Experimental results

Experiment gives YBa2Cu2.2Co0.8O6.91 (powder) a Néel temperature of 435 K.
Experiments find that Rb2NiCl4(H2O)2 has a Néel temperature of 4.6 K.
Experiment gives DyRhSn (Fe2P type) a Néel temperature of 8 K.
Experiment gives La1.98Ba0.02CuO4 (K2NiF4 type, approximate value) a Néel temperature of 130 K.